Laboratory data

compound	transition pressure (experimental) [GPa]
NaH (Fm-3m, rock-salt, to CsCl structure)	29
Tl (II, to Tl III, 298 K)	3.6569